Researchers measured SiC and found that its Knoop hardness is 24 GPa.
When SiO2 (quartz, 100 g load) is measured, the Knoop hardness is 8 GPa.
Researchers measured Al2O3 (R-3c, corundum) and found that its Knoop hardness is 20 GPa.
Researchers measured Ca5(PO4)3(OH) (P63/m, hydroxyapatite) and found that its Knoop hardness is 3.5 GPa.
When C (film, diamond) is measured, the Knoop hardness is 65 GPa.
When BeO (ceramic, ceramic of density 2.85 g/cm3) is measured, the Knoop hardness is 9.8 GPa.
When SiC (ceramic, 0.5 wt% B4C-2 wt% C additive, hot pressed 2200 C, mixed polytypes) is measured, the Knoop hardness is 21 GPa.
Researchers measured SiC (ceramic, 1.65 wt% Al additive, hot pressed 2100 C, mixed polytypes) and found that its Knoop hardness is 19 GPa.
When GaAs (F-43m, sphalerite, 25 g load, varies with orientation) is measured, the Knoop hardness is 7.5 GPa.
When BaTiO3 (polycrystal, poled, long indent axis parallel to poling direction, load 0.25-1 N, grain size about 60 um) is measured, the Knoop hardness is 4.7 GPa.
Researchers measured C (Fd-3m, (110) face, diamond, Type II, along [001]) and found that its Knoop hardness is 113 GPa.
When Al2O3 (ceramic, load 0.98 N, 99.5% pure, sintered) is measured, the Knoop hardness is 18 GPa.
When SiC (ceramic, load 137.29 N, hot pressed, grade SiC-N) is measured, the Knoop hardness is 17 GPa.
When SiO2 (quartz) is measured, the Knoop hardness is 8.1 GPa.
Researchers measured C (Fd-3m, diamond, type Ia, static loading, approximate, 1073 K) and found that its Knoop hardness is 40 GPa.
Researchers measured Cu (Fm-3m, fcc, maximum over indenter orientations and crystal faces) and found that its Knoop hardness is 0.47 GPa.